- LiF (298 K): pressure derivative of the bulk modulus (experimental) 4.8